Measured properties

Measurements on ZnO (film, 1.3e+18 carriers per cm³, Sb-doped p-type, MBE on Si(100), Hall, 298 K) yield a hole mobility of 20 cm²/(V s).

By experiment, one obtains for Sn (grey, approximate) a hole mobility of 1000 cm²/(V s).

Measurements on ZnGeP2 (I-42d, 1e+13 carriers per cm³, p-type, 300 K) yield a hole mobility of 18 cm²/(V s).

Measurements on ZnS (β, 300 K) yield a hole mobility of 72 cm²/(V s).

By experiment, one obtains for Sb2Te3 (1.3e+20 carriers per cm³, conductivity mobility, in the basal plane, 298 K) a hole mobility of 251 cm²/(V s).

By experiment, one obtains for ZnTe (F-43m, zincblende, 300 K) a hole mobility of 50 cm²/(V s).

By experiment, one obtains for ZnTe (F-43m, zincblende, high purity, 300 K) a hole mobility of 100 cm²/(V s).

Measurements on C (Fd-3m, film, 2e+14 carriers per cm³, diamond, homoepitaxial, B-doped, 298 K) yield a hole mobility of 1840 cm²/(V s).

By experiment, one obtains for C (Fd-3m, diamond, approximate, 300 K) a hole mobility of 2300 cm²/(V s).

Measurements on YbB66 (Fm-3c, 1.2e+16 carriers per cm³, YB66 type, Hall, 300 K) yield a hole mobility of 5 cm²/(V s).

By experiment, one obtains for C (Fd-3m, film, 6.8e+16 carriers per cm³, diamond, boron-doped, homoepitaxial CVD film, Hall) a hole mobility of 13.9 cm²/(V s).